Table 7. Band gap of some solids
Material	Eg (eV)
AsRh	0
RhSe₃	0.7